Experimental results

| composition | thermal conductivity [W/(m K)], lab-measured |
|---|---|
| Pb (298 K) | 33.6 |
| CeO2 (ceramic, 400 K) | 9.58 |
| Fe (273 K) | 76.2 |
| B (573 K) | 17 |
| W (solid) | 174 |
| H2 (solid, para with 0.5% ortho, 2.5 K) | 100 |
| Al (at 0 or 20 C, 293 K) | 226 |
| Ti (commercial purity, ASTM grade 1, 298 K) | 16 |
| AlN (ceramic, sintered with 8% Y2O3, yttrium aluminate second phase) | 180 |
| Cr (solid at the melting point, 2180 K) | 45 |
| Sb2Te3 (film, cross-plane, 250 nm film grown by MBE co-evaporation at 423 K, 300 K) | 0.42 |
| ZrO2 (ceramic, engineering ceramic) | 2.5 |
| C60 (fcc fullerite, 300 K) | 0.4 |
| Bi2Se2.1Te0.9 (polycrystal, lattice part, electronic and bipolar parts subtracted, 593 K) | 0.35 |
| TiO2 (bulk) | 7.4 |
| CrMnFeCoNi (298 K) | 13.6 |
| YAlO3 (along b, 101 K) | 54.4 |
| Cd (hcp) | 103 |
| Al2O3 (ceramic, 99.5% alumina) | 25.5 |
| LiSrAlF6 (Cr3+-doped laser crystal) | 3.3 |
| ReSi (293 K) | 24.7 |
| Bi0.87Sb0.13 (film, n-type) | 3.1 |
| Al2O3 (ceramic, 99.5 wt% commercial sintered alumina, specific density 3.89, 673 K) | 12.1 |
| Ga0.515In0.485P (298 K) | 5 |
| Pd (100 K) | 76.5 |
| LiYF4 (undoped) | 5 |
| ThO2 (373 K) | 10.95 |
| Lu (polycrystal, 200 K) | 18 |
| TiO2 (rutile, along c, 298 K) | 12.9 |
| TiO2 (bulk, approximate, 298 K) | 11 |
| Ti | 21.6 |
| Lu2O3 (cubic) | 12.5 |